Values from experiment

By experiment, one obtains for VN a melting point of 2320 K.
By experiment, one obtains for TiO (cubic) a melting point of 2020 K.
By experiment, one obtains for Li a melting point of 454 K.
Measurements on Se yield a melting point of 495 K.
Measurements on Ni yield a melting point of 1730 K.
By experiment, one obtains for NaAlSi3O8 a melting point of 1390 K.
Measurements on NaI (Tl-doped) yield a melting point of 933 K.
Measurements on CuI yield a melting point of 878 K.
By experiment, one obtains for Sm (I) a melting point of 1340 K.
By experiment, one obtains for ZrSi (Cmcm, β, Bf) a melting point of 2480 K.
By experiment, one obtains for MoF5 (monoclinic) a melting point of 319 K.
Measurements on TiO2 (tetragonal) yield a melting point of 2130 K.
By experiment, one obtains for WCl5 a melting point of 515 K.
Measurements on WCl5 yield a melting point of 526 K.
Measurements on Se(CN)2 (orthorhombic) yield a melting point of 407 K.
By experiment, one obtains for Mn3O4 (β) a melting point of 1860 K.
Measurements on Cu2GeS3 (melting or peritectic decomposition) yield a melting point of 1230 K.
Measurements on NH3 (solid) yield a melting point of 195 K.
Measurements on InP yield a melting point of 1340 K.
By experiment, one obtains for CaB6 a melting point of 2370 K.
By experiment, one obtains for NbB a melting point of 3190 K.
Measurements on Cd2P2O7 yield a melting point of 1390 K.
By experiment, one obtains for UO2 a melting point of 3080 K.
By experiment, one obtains for DyBr3 a melting point of 1150 K.